Experimental results

- GaAs (with Ge, Ge's edge is higher): size of the valence band offset (experimental) 0.56 eV
- GaAs (with Ge): size of the valence band offset (experimental) 0.55 eV